RbF (Fm-3m, rock salt, Hill average of single-crystal constants, 295 K) | measured | Poisson's ratio 0.299
Ni0.508Ti0.492 (austenite, superelastic Nitinol, 296 K) | measured | Poisson's ratio 0.33
Si (stress along [010], transverse strain along [001], along [010], 300 K) | measured | Poisson's ratio 0.279
Kr (fcc, load along [110], transverse strain along [1-10]; from measured elastic constants, along [110], 0 K) | measured | Poisson's ratio -0.078
Si3N4 (ceramic, dense) | measured | Poisson's ratio 0.3
Mn (polycrystal, derived from measured elastic moduli) | measured | Poisson's ratio 0.24
Ni (Fm-3m, fcc, from measured stiffnesses, c12/(c11+c12), along [001]) | measured | Poisson's ratio 0.376
Cu (Fm-3m, fcc) | measured | Poisson's ratio 0.345
RbBr (polycrystal, 298 K) | measured | Poisson's ratio 0.29
ZrO2 (partially stabilised with 3 mol% Y2O3, 298 K) | measured | Poisson's ratio 0.31
Al6Si2O13 (ceramic, mullite, ceramic of density 2.80 g/cm3) | measured | Poisson's ratio 0.25
ZnS (sphalerite, isotropic mean value for mineral) | measured | Poisson's ratio 0.35
Pd77.5Cu6Si16.5 (amorphous) | measured | Poisson's ratio 0.41
SiO2 (amorphous, optical fibre glass) | measured | Poisson's ratio 0.17
CaMg(CO3)2 (dolomite) | measured | Poisson's ratio 0.295
SiC (ceramic, dense sintered) | measured | Poisson's ratio 0.18